Experimental results

InSb (at 15000 nm) | experimental | refractive index 4
KAlSiO4 (at 589 nm, kalsilite, hexagonal, along c) | experimental | refractive index 1.539
InSb (at 589 nm) | experimental | refractive index 4.136
ZnO (wurtzite, along c) | experimental | refractive index 2.029
Zn2Fe(PO4)2(H2O)4 (at 589 nm, phosphophyllite, least principal value) | experimental | refractive index 1.6
NaAlSi3O8 (P-1, at 589 nm, albite, least principal value) | experimental | refractive index 1.525
Na5Al3F14 (chiolite) | experimental | refractive index 1.33
Ba6Ca6Mg(CO3)13 (at 589 nm, benstonite, along c) | experimental | refractive index 1.523